Laboratory data

By experiment, one obtains for NdCo4B4 (298 K) a unit cell of c = 3.82 Å. By experiment, one obtains for RhSe2 (Pa-3, pyrite) a unit cell of a = 6 Å. Measurements on Tc (hex) yield a unit cell of a = 2.74 Å. Measurements on Th3N4 (hexagonal) yield a unit cell of a = 3.87 Å, c = 27.39 Å. Measurements on MgCO3 (R-3c, magnesite, hydrothermal synthetic crystal) yield a unit cell of a = 4.64 Å, c = 15.02 Å. Measurements on Ga2Te3 (F-43m, α, cubic) yield a unit cell of a = 5.89 Å. By experiment, one obtains for Li2ZnSnSe4 (monoclinic) a unit cell of a = 6.68 Å, b = 7.03 Å, c = 8.32 Å. Measurements on Cu6Pb2AgBi11S22 (paderaite) yield a unit cell of a = 28.44 Å, b = 3.95 Å, c = 17.55 Å. By experiment, one obtains for NaCl (cubic) a unit cell of a = 5.63 Å. Measurements on Pb2O(MoO4) (lanarkite type) yield a unit cell of a = 14.22 Å, b = 5.79 Å, c = 7.34 Å. By experiment, one obtains for ZrPt3 (P63/mmc, TiNi3 type (D0_24)) a unit cell of a = 5.64 Å, c = 9.22 Å. Measurements on FeCr (sigma) yield a unit cell of a = 8.79 Å, c = 4.56 Å. By experiment, one obtains for TlTbSe2 (R-3m, α-NaFeO2 type) a unit cell of a = 4.21 Å, c = 23.13 Å. Measurements on Ni6Al2(OH)16CO3 (powder, hydrotalcite type, hydrated, interlayer water content not stated; aged coprecipitate) yield a unit cell of a = 3.04 Å, c = 22.79 Å. By experiment, one obtains for CsI (Pm-3m, CsCl type) a unit cell of a = 4.55 Å. Measurements on AuTi (B19) yield a unit cell of a = 4.63 Å, b = 2.94 Å, c = 4.88 Å. Measurements on RbClO3 (R3m, G0_7 type) yield a unit cell of a = 6.09 Å, c = 8.13 Å. Measurements on CeCoGe3 (I4mm, BaNiSn3 type) yield a unit cell of c = 9.83 Å. Measurements on CuSe (P63/mmc, klockmannite) yield a unit cell of a = 3.94 Å, c = 17.25 Å. Measurements on UPt3 (hexagonal) yield a unit cell of a = 5.76 Å, c = 4.9 Å. By experiment, one obtains for CdAl2Se4 (Fd-3m, spinel, metastable high-pressure phase) a unit cell of a = 10.77 Å. Measurements on YbHg3 (P63/mmc, Ni3Sn type) yield a unit cell of a = 6.6 Å, c = 5.02 Å. By experiment, one obtains for HfN (Fm-3m, powder, NaCl type, 302 K) a unit cell of a = 4.51 Å. By experiment, one obtains for Bi2Ca3Co2O9 a unit cell of a = 4.89 Å, b = 5.06 Å, c = 29.28 Å.